Experiment gives Sr2Fe0.9Sc0.1ReO6 (Immm, polycrystal, double perovskite, orthorhombic) a Curie temperature of 426 K.
Experiments find that CuCrRhSe4 has a Curie temperature of 270 K.
Experiment gives YNi3 a Curie temperature of 33 K.
Experiments find that YTiO3 (Pnma) has a Curie temperature of 29 K.
Experiment gives Co7Hf (hexagonal) a Curie temperature of 600 K.
Experiments find that Lu2Fe17 (ferromagnetic to helical transition) has a Curie temperature of 100 K.
Experiments find that Gd has a Curie temperature of 291 K.
Experiment gives Th6Mn23H23 a Curie temperature of 355 K.
Experiments find that Lu2Fe14B has a Curie temperature of 535 K.
Experiments find that Fe2O3 (γ) has a Curie temperature of 985 K.
Experiment gives MnAs (P63/mmc, NiAs type, first-order transition to MnP type) a Curie temperature of 318 K.
Experiments find that Dy3Co2FeGe2O12 has a Curie temperature of 101 K.
Experiment gives Ni2MnGa (Fm-3m, cubic L2_1 Heusler, approximate) a Curie temperature of 365 K.
Experiments find that YFe10.5Mo1.5 (I4/mmm, ThMn12 type) has a Curie temperature of 460 K.
Experiment gives Dy (transition from antiferromagnetic phase) a Curie temperature of 85 K.
Experiments find that La0.67Ba0.22Sr0.11Mn0.9Fe0.1O3 has a Curie temperature of 191 K.
Experiments find that Co2NbSn (Pmma, orthorhombic low-temperature phase) has a Curie temperature of 116 K.
Experiments find that MnCr2S4 (Fd-3m, spinel) has a Curie temperature of 74 K.
Experiments find that Cr1.98Te3 has a Curie temperature of 170 K.
Experiments find that Dy (bulk, 99.95% pure; transition from antiferromagnetic to ferromagnetic) has a Curie temperature of 92 K.
Experiments find that Tb0.2Zr0.8Fe2 has a Curie temperature of 640 K.
Experiment gives LaMnO3 (nonstoichiometric, 18% Mn4+) a Curie temperature of 170 K.
Experiment gives Tb3Fe5O12 a Curie temperature of 568 K.
Experiment gives La2MnCoO6 (ordered perovskite) a Curie temperature of 230 K.